CaF2 (Fm-3m, fluorite) was studied experimentally, and its bulk modulus equals 83 GPa.
ZrMo2O8 (δ) was studied experimentally, and its bulk modulus equals 19 GPa.
As measured, Fe3Al2Si3O12 (Ia-3d, almandite (garnet), isothermal, K' fixed at 4.0, 298 K) is found to have a bulk modulus of 180 GPa.
As measured, Cd (hexagonal, Reuss value from single-crystal elastic constants, 80 K) is found to have a bulk modulus of 52 GPa.
As measured, Al2SiO5 (sillimanite, Reuss average from single-crystal constants) is found to have a bulk modulus of 166 GPa.
As measured, FeS2 (Pa-3, pyrite, 298 K) is found to have a bulk modulus of 148 GPa.
Sc (adiabatic, 293 K) was studied experimentally, and its bulk modulus equals 57 GPa.
As measured, Ga (isothermal) is found to have a bulk modulus of 58 GPa.